Values from experiment

[experimental] Ba8Ga16Si30 (4.6e+20 carriers per cm³, clathrate, 100 K): Seebeck coefficient = -12 μV/K
[experimental] Sn (in the basal plane, 373 K): Seebeck coefficient = -1.5 μV/K
[experimental] Cr (373 K): Seebeck coefficient = 17 μV/K
[experimental] MnO2 (P42/mnm, 4.8e+19 carriers per cm³, β, rutile type, n-type, approximate value, 298 K): Seebeck coefficient = -80 μV/K
[experimental] Cs (Im-3m, bcc, 273 K): Seebeck coefficient = -0.8 μV/K
[experimental] Pd (473 K): Seebeck coefficient = -16 μV/K
[experimental] TaC (298 K): Seebeck coefficient = -5 μV/K
[experimental] Ge0.3Si0.7 (1.5e+20 carriers per cm³, n-type, P-doped, 573 K): Seebeck coefficient = -176 μV/K